Measured properties

Researchers measured K2FeF5 (Pna21, powder) and found that its Curie-Weiss temperature is -125 K.

Researchers measured ErAs (Fm-3m, NaCl type) and found that its Curie-Weiss temperature is -1.5 K.

Researchers measured UAl2 (Curie-Weiss fit from 20 to 800 °C, for U) and found that its Curie-Weiss temperature is -160 K.

When MnO (fcc) is measured, the Curie-Weiss temperature is -610 K.

When Nd (P63/mmc, dhcp (ABAC), from slope below 145 K, along a) is measured, the Curie-Weiss temperature is 5 K.

When HoH3.06 (polycrystal) is measured, the Curie-Weiss temperature is -8 K.

When Ni2FeBO5 is measured, the Curie-Weiss temperature is -832 K.

Researchers measured YMn6Al6 (I4/mmm, ThMn12 type) and found that its Curie-Weiss temperature is -44 K.